{"formula": "NiTiO3 (R-3, trigonal)", "source": "lab-measured", "Curie-Weiss temperature [K]": -11}
{"formula": "ThFe4As12 (Im-3, filled skutterudite, modified Curie-Weiss fit with temperature-independent term)", "source": "lab-measured", "Curie-Weiss temperature [K]": -83.7}
{"formula": "CeOs2Al10 (YbFe2Al10 type, Curie-Weiss fit above 300 K, field 1 T, along b)", "source": "lab-measured", "Curie-Weiss temperature [K]": -820}
{"formula": "ZnV2O4 (Fd-3m, spinel)", "source": "lab-measured", "Curie-Weiss temperature [K]": -600}
{"formula": "FeO (fcc magnetic-ion lattice)", "source": "lab-measured", "Curie-Weiss temperature [K]": -570}
{"formula": "Mn(NH3)2Cl2 (Curie-Weiss fit above 1.8 K)", "source": "lab-measured", "Curie-Weiss temperature [K]": -1}
{"formula": "U0.6Y0.4Ga2 (P6/mmm, AlB2 type)", "source": "lab-measured", "Curie-Weiss temperature [K]": 37}
{"formula": "GdRh5 (high-temperature phase, measured unannealed)", "source": "lab-measured", "Curie-Weiss temperature [K]": 38}
{"formula": "NaO2 (I)", "source": "lab-measured", "Curie-Weiss temperature [K]": -31}
{"formula": "Fe0.5Li0.5NiGeO4 (spinel)", "source": "lab-measured", "Curie-Weiss temperature [K]": 180}
{"formula": "CrAlF5", "source": "lab-measured", "Curie-Weiss temperature [K]": -3}
{"formula": "Pd3Mn2", "source": "lab-measured", "Curie-Weiss temperature [K]": -430}
{"formula": "Ho (polycrystal)", "source": "lab-measured", "Curie-Weiss temperature [K]": 86}
{"formula": "UGe2 (high-temperature Curie-Weiss fit)", "source": "lab-measured", "Curie-Weiss temperature [K]": 34}
{"formula": "La5Re3CoO16 (pillared perovskite)", "source": "lab-measured", "Curie-Weiss temperature [K]": -71}
{"formula": "ZnCr2S4", "source": "lab-measured", "Curie-Weiss temperature [K]": 10}
{"formula": "UPd2Al3", "source": "lab-measured", "Curie-Weiss temperature [K]": -47}
{"formula": "CoAl2O4 (Fd-3m, spinel, 8% Co on B site)", "source": "lab-measured", "Curie-Weiss temperature [K]": -104}
{"formula": "Yb2(SO4)3 (290 to 700 K)", "source": "lab-measured", "Curie-Weiss temperature [K]": -82}
{"formula": "Fe0.5W0.5O1.5F1.5 (powder, annealed 45 h at 600 C, disordered)", "source": "lab-measured", "Curie-Weiss temperature [K]": -218}
{"formula": "PrP", "source": "lab-measured", "Curie-Weiss temperature [K]": -4}
{"formula": "HoRh2Si2 (I4/mmm, ThCr2Si2 type, fit above 100 K, along c)", "source": "lab-measured", "Curie-Weiss temperature [K]": 19.3}
{"formula": "NpO2 (Fm-3m, CaF2 type)", "source": "lab-measured", "Curie-Weiss temperature [K]": -70}
{"formula": "Bi0.3Ca1.7MnO4 (I4/mmm, K2NiF4 type, approximate)", "source": "lab-measured", "Curie-Weiss temperature [K]": -7}